According to lab measurements, Pd0.9Pt0.1 (Pd K edge, Pd-Pt distance taken as equal, for Pd-Pd) has a bond length of 2.74 Å.